Experimental results

- Ag (purest, 293 K): thermal conductivity (experimental) 419 W/(m K)
- WC (ceramic, approximate, dense, depends on metal/carbon ratio, 1273 K): thermal conductivity (experimental) 45 W/(m K)
- Zr (573 K): thermal conductivity (experimental) 19 W/(m K)
- Sb (gray, 300 K): thermal conductivity (experimental) 24.3 W/(m K)
- CeO2 (Fm-3m, fluorite, 1273 K): thermal conductivity (experimental) 1.2 W/(m K)
- WC: thermal conductivity (experimental) 121 W/(m K)
- Sn38Sb8I8 (298 K): thermal conductivity (experimental) 0.7 W/(m K)
- Al2O3 (ceramic, substrate ceramic): thermal conductivity (experimental) 31 W/(m K)
- C (graphite, pyrolytic, in the basal plane, 800 K): thermal conductivity (experimental) 680 W/(m K)
- Al (at STP): thermal conductivity (experimental) 237 W/(m K)
- Hg (solid, 100 K): thermal conductivity (experimental) 32 W/(m K)
- SiC (ceramic, α, sintered, 673 K): thermal conductivity (experimental) 77.5 W/(m K)
- Au (293 K): thermal conductivity (experimental) 317 W/(m K)
- S (293 K): thermal conductivity (experimental) 0.2637 W/(m K)
- Ge (Fd-3m, diamond, 298 K): thermal conductivity (experimental) 58.62 W/(m K)
- Al2O3 (ceramic, 99% Al2O3 ceramic): thermal conductivity (experimental) 30 W/(m K)
- HfN (ceramic, stoichiometric): thermal conductivity (experimental) 28 W/(m K)
- SiC (ceramic, dense, 373 K): thermal conductivity (experimental) 55.6 W/(m K)
- Ta: thermal conductivity (experimental) 59 W/(m K)
- Re (solid at the melting point, 3459 K): thermal conductivity (experimental) 65 W/(m K)
- K1.25Pb3.5Bi7.25Se15 (polycrystal, approximate, ingot, n-type, self-doped, 298 K): thermal conductivity (experimental) 1.5 W/(m K)
- SiC (ceramic, typical recommended value, 1273 K): thermal conductivity (experimental) 40 W/(m K)
- BaSO4 (polycrystal, barite, 298 K): thermal conductivity (experimental) 1.33 W/(m K)
- NbC (cubic): thermal conductivity (experimental) 14.2 W/(m K)